Reported measurements

compound	melting point (experimental) [K]
TlF (β)	595
Re	3420
Fe0.95O (Fm-3m, NaCl type)	1651
Ta	3252
Rb3Sb	1006
TcF5	323.15
InCl (β)	498
ZrN	3220
NiGa (β, congruent)	1493
CaBr2(H2O)6	306
Li2CO3	996.15
Ni (commercially pure)	1726
Ga2O3 (monoclinic)	2080
CoCl2 (under HCl gas)	997
CsClO3 (β)	615
Se	488
AgGaS2	1313
InSb (F-43m, zincblende)	797
ZnSe (cubic)	1790
ZnAg(PO3)3 (incongruent)	833
K (approximate)	336
Fe3C	1523.2
Pb (approximate)	600
Cu2HgSiSe4	1086
CrO2F2	305
SbBr3 (I)	369.8
KCNS	450
K2CO3	1171
Mo0.817W0.183 (30 wt% W)	3122
La2Si2O7 (monoclinic, incongruent)	2020
Ti3O5 (β)	2050
TiCl4	249.05